By experiment, one obtains for Ba(OH)2 a heat of fusion of 15 kJ/mol.
By experiment, one obtains for BiCl3 a heat of fusion of 23.7 kJ/mol.
Measurements on H2S yield a heat of fusion of 2.5 kJ/mol.
By experiment, one obtains for Co a heat of fusion of 17.15 kJ/mol.
Measurements on BeAl2O4 yield a heat of fusion of 171.5 kJ/mol.
Measurements on Ge3Bi2Te6 (incongruent melting) yield a heat of fusion of 213 kJ/mol.
Measurements on Al yield a heat of fusion of 10.5 kJ/mol.
Measurements on SnS (orthorhombic) yield a heat of fusion of 31.6 kJ/mol.
Measurements on H2O (P63/mmc, ice Ih) yield a heat of fusion of 6.01 kJ/mol.
Measurements on Cd (hexagonal) yield a heat of fusion of 6.2 kJ/mol.
By experiment, one obtains for Al a heat of fusion of 10.59 kJ/mol.
By experiment, one obtains for AgNO3 a heat of fusion of 12.49 kJ/mol.